NH4H2PO4 (at 560 nm, in the basal plane) was studied experimentally, and its refractive index equals 1.526.
As measured, Ba2ZnGe2O7 (at 589 nm, greatest principal value) is found to have a refractive index of 1.764.
CaSiO3 (P-1, at 589 nm, pseudowollastonite, least principal value) was studied experimentally, and its refractive index equals 1.61.
As measured, CsNO3 (at 589 nm) is found to have a refractive index of 1.55.
Ni(ClO4)2(H2O)6 (at 589 nm, along c) was studied experimentally, and its refractive index equals 1.498.
SiO2 (at 336500 nm, quartz, at 0.891 THz) was studied experimentally, and its refractive index equals 2.1133.
As measured, KPt(NH3)Cl(NO2)2 (middle principal value) is found to have a refractive index of 1.638.
Na4Sn5O2S10(H2O)18 (at 589 nm, middle principal value) was studied experimentally, and its refractive index equals 1.8.
As measured, P (white (yellow)) is found to have a refractive index of 2.144.
Zn3(AsO3)2 (at 589 nm, reinerite, least principal value) was studied experimentally, and its refractive index equals 1.74.
PbTe (film, at 550 nm, indicative, varies with preparation) was studied experimentally, and its refractive index equals 1.751.
As measured, SiO2 (amorphous, at 643.847 nm, glass) is found to have a refractive index of 1.4567.